{"formula": "AlP (F-43m, zincblende, 298 K)", "source": "measured", "unit cell": "a = 5.47 Å"}
{"formula": "Bi0.85Y0.15FeO3 (R3c, ceramic, rhombohedral, nominal composition, traces of Bi2Fe4O9)", "source": "measured", "unit cell": "a = 5.57 Å, c = 13.84 Å"}
{"formula": "Bi2Pd (β, tetragonal)", "source": "measured", "unit cell": "a = 3.36 Å, c = 12.98 Å"}
{"formula": "Ni(NO3)2(H2O)4 (β)", "source": "measured", "unit cell": "a = 7.48 Å, b = 10.28 Å, c = 5.48 Å"}
{"formula": "Cu2ZnSnS4 (tetragonal)", "source": "measured", "unit cell": "a = 5.43 Å, c = 10.81 Å"}
{"formula": "MnNi3 (Pm-3m, L1_2)", "source": "measured", "unit cell": "a = 3.59 Å"}
{"formula": "CaBi2Ta2O9 (powder, layered perovskite, A2_1am setting)", "source": "measured", "unit cell": "a = 5.47 Å, b = 5.43 Å, c = 24.93 Å"}
{"formula": "Cu3SbSe4 (I-42m, famatinite)", "source": "measured", "unit cell": "a = 5.64 Å"}
{"formula": "TaS2 (1T)", "source": "measured", "unit cell": "a = 3.36 Å, c = 5.9 Å"}
{"formula": "MnSe2 (Pa-3, pyrite)", "source": "measured", "unit cell": "a = 6.42 Å"}
{"formula": "SnS (Fm-3m, film, rock-salt, in mixed-phase film with orthorhombic SnS, overall Sn/S 1.31)", "source": "measured", "unit cell": "a = 5.8 Å"}
{"formula": "Cr0.897Rh0.103 (Im-3m, bcc, quenched from 1300 °C)", "source": "measured", "unit cell": "a = 2.91 Å"}
{"formula": "V3Si (cubic, plastically deformed under 10%, 24.6 at% Si, 80 K)", "source": "measured", "unit cell": "a = 4.72 Å"}
{"formula": "Mn3(B(OH)4)(PO4)(OH)2 (seamanite)", "source": "measured", "unit cell": "a = 7.82 Å, b = 15.14 Å, c = 6.7 Å"}
{"formula": "MgY9Si5BO26 (P63/m, apatite)", "source": "measured", "unit cell": "a = 9.18 Å, c = 6.73 Å"}
{"formula": "Mn1.74Cr0.26O3 (cubic high-temperature modification, 298 K)", "source": "measured", "unit cell": "a = 9.39 Å"}
{"formula": "Ag (P63/mmc, 2H)", "source": "measured", "unit cell": "c = 4.8 Å"}
{"formula": "NdHg3 (P63/mmc, Ni3Sn type)", "source": "measured", "unit cell": "a = 6.7 Å, c = 4.93 Å"}
{"formula": "Ni0.3NbS2", "source": "measured", "unit cell": "a = 3.28 Å, c = 11.8 Å"}
{"formula": "PbFe3(PO4)(SO4)(OH)6 (corkite)", "source": "measured", "unit cell": "c = 16.9 Å"}
{"formula": "H2 (hexagonal, para-hydrogen, 2 K)", "source": "measured", "unit cell": "a = 3.76 Å, c = 6.13 Å"}
{"formula": "Rb2Au2Cd2S4 (orthorhombic)", "source": "measured", "unit cell": "a = 13.93 Å, b = 5.76 Å, c = 6.74 Å"}
{"formula": "MnZn13 (ξ, monoclinic)", "source": "measured", "unit cell": "b = 7.6 Å, c = 5.1 Å"}
{"formula": "U3Si (δ, tetragonal)", "source": "measured", "unit cell": "a = 6.03 Å, c = 8.7 Å"}
{"formula": "Hg3Tl4As8Sb2S20 (vrbaite)", "source": "measured", "unit cell": "a = 13.4 Å"}
{"formula": "AgErTe2 (trigonal, CuScS2 type)", "source": "measured", "unit cell": "a = 4.3 Å, c = 7 Å"}
{"formula": "Mg1.65Fe0.7Ti0.65O4 (Fd-3m, spinel)", "source": "measured", "unit cell": "a = 8.43 Å"}
{"formula": "Cu2CdSnSe4 (tetragonal)", "source": "measured", "unit cell": "a = 5.83 Å"}
{"formula": "NaFeF4 (triclinic low-temperature cell, 4.2 K)", "source": "measured", "unit cell": "a = 7.88 Å, b = 5.32 Å, c = 7.51 Å"}
{"formula": "Pb10(AsO4)6Cl2 (apatite)", "source": "measured", "unit cell": "a = 10.24 Å"}
{"formula": "Ca3SiO5 (R3m, rhombohedral pseudo-structure, pseudo-cell, hexagonal axes; true structure has lower symmetry)", "source": "measured", "unit cell": "c = 25 Å"}
{"formula": "Zr2Rh (I4/mcm, CuAl2-type)", "source": "measured", "unit cell": "a = 6.49 Å, c = 5.6 Å"}